SiC (ceramic, commercial, high density, 298 K) | experimental | thermal conductivity 125.6 W/(m K)
CoAs3 (Im-3, skutterudite, lattice part, approximate) | experimental | thermal conductivity 14 W/(m K)
ZrO2 (ceramic, monoclinic, 1273 K) | experimental | thermal conductivity 2 W/(m K)
Li (400 K) | experimental | thermal conductivity 72 W/(m K)
Mo (Im-3m, bcc, 90 K) | experimental | thermal conductivity 184 W/(m K)
Nb (polycrystal, bcc, reactor grade, unalloyed) | experimental | thermal conductivity 52.3 W/(m K)
Sn (polycrystal, white, 200 K) | experimental | thermal conductivity 72 W/(m K)
U (73 K) | experimental | thermal conductivity 20 W/(m K)